Laboratory data

Experiment gives ZnO (film, 6.4e+20 carriers per cm³, Al-doped, n-type, Hall) an electron mobility of 21 cm²/(V s).
Experiments find that Si (amorphous, film, undoped, glow-discharge film, drift, 298 K) has an electron mobility of 0.13 cm²/(V s).
Experiment gives CuInSe2 (film, 2.1e+19 carriers per cm³, n-type, vacuum annealed, Cu:In:Se = 20.7:27:52.3) an electron mobility of 1.9 cm²/(V s).
Experiments find that InAs (low field, intrinsic or lightly doped, 300 K) has an electron mobility of 40000 cm²/(V s).
Experiment gives GaN (1e+18 carriers per cm³, n-type, HVPE freestanding substrate) an electron mobility of 441 cm²/(V s).
Experiment gives GaSe (along c) an electron mobility of 80 cm²/(V s).
Experiment gives SiC (4H, 300 K) an electron mobility of 700 cm²/(V s).
Experiment gives AlSb (impurity-free, nondegenerate, Hall, 300 K) an electron mobility of 200 cm²/(V s).
Experiment gives Ga2O3 (amorphous, film, 5.4e+17 carriers per cm³, undoped, n-type, sample 1, Hall) an electron mobility of 0.14 cm²/(V s).
Experiment gives Si (n-type bulk sputtering target, resistivity 10^3 ohm cm) an electron mobility of 1100 cm²/(V s).
Experiments find that HgTe (1.7e+15 carriers per cm³, two-carrier analysis, holes also present, Hall, 1.6 K) has an electron mobility of 168000 cm²/(V s).
Experiment gives SnO2 (2.2e+18 carriers per cm³, approximate maximum versus temperature, Hall, 200 K) an electron mobility of 200 cm²/(V s).
Experiment gives GaN (film, 2e+16 carriers per cm³, Hall, 300 K) an electron mobility of 900 cm²/(V s).
Experiments find that Ge (3.5e+14 carriers per cm³, n-type) has an electron mobility of 3600 cm²/(V s).
Experiment gives TiO (293 K) an electron mobility of 0.36 cm²/(V s).
Experiments find that ZnSe has an electron mobility of 600 cm²/(V s).
Experiment gives PbTe (n-type, approximate, Hall, 300 K) an electron mobility of 1400 cm²/(V s).
Experiments find that Ga0.68In0.32Sb (polycrystal, 2.9e+17 carriers per cm³, n-type, Te-doped, 300 K) has an electron mobility of 7030 cm²/(V s).
Experiment gives GaP (F-43m, 1e+19 carriers per cm³, zincblende, 77 K) an electron mobility of 450 cm²/(V s).
Experiments find that GaAs (intrinsic (undoped), 300 K) has an electron mobility of 8500 cm²/(V s).
Experiments find that Zn0.5Mg0.5Ga2O4 (spinel, n-type, maximum measured, Hall, 298 K) has an electron mobility of 10 cm²/(V s).
Experiment gives GaAs (film, 2.8e+17 carriers per cm³, n-type, LPE epitaxial film, Hall) an electron mobility of 2760 cm²/(V s).
Experiments find that MgO (Fm-3m, rock-salt) has an electron mobility of 2 cm²/(V s).
Experiment gives InSb (4.9e+15 carriers per cm³, n-type, ohmic (low field), 77 K) an electron mobility of 150000 cm²/(V s).
Experiments find that InN (P63mc, film, 1.5e+18 carriers per cm³, wurtzite, n-type, c-plane film grown by PI-MBE, Hall, 298 K) has an electron mobility of 1200 cm²/(V s).
Experiments find that Ba7.77Al15.16Si31.07 (clathrate, Hall, 298 K) has an electron mobility of 7.4 cm²/(V s).
Experiment gives FeSi2 (β, n-type undoped, heavy electrons of two carrier types, Hall, 37 K) an electron mobility of 48 cm²/(V s).
Experiments find that In2O3 (approximate, heavily doped n-type, 298 K) has an electron mobility of 160 cm²/(V s).
Experiments find that GaAs (n-type, donors 2e14 and acceptors 4e13 cm-3, 77 K) has an electron mobility of 153000 cm²/(V s).
Experiments find that Si (5.1e+17 carriers per cm³, n-type, P-doped, Hall, 298 K) has an electron mobility of 522 cm²/(V s).
Experiments find that GaP (highest value obtained, drift, 300 K) has an electron mobility of 160 cm²/(V s).
Experiments find that ZnO (film, PLD film on Al2O3(0001), highest reported, Hall) has an electron mobility of 155 cm²/(V s).